Experimental results

[lab-measured] SiC (ceramic, hot pressed, Al2O3 additive, 298 K): Young's modulus = 450 GPa
[lab-measured] MoS2 (monolayer, effective in-plane modulus, in the basal plane): Young's modulus = 280 GPa
[lab-measured] Ag0.809In0.142Cd0.049 (fcc, dynamic modulus, 673 K): Young's modulus = 61.2 GPa
[lab-measured] AlN (whisker, along its axis, 298 K): Young's modulus = 350 GPa
[lab-measured] Zn (hexagonal): Young's modulus = 108 GPa
[lab-measured] Cd (polycrystal, chill cast): Young's modulus = 55 GPa
[lab-measured] Cu57Zr43 (amorphous, 293 K): Young's modulus = 74.5 GPa
[lab-measured] B4C (ceramic, rhombohedral, hot pressed): Young's modulus = 436 GPa